Strontium pyrotantalate is a wide-gap material whose band gap is 4.6 eV.

The valence and conduction bands of Sr2GeGa2S6O are separated by approximately 3.15 eV.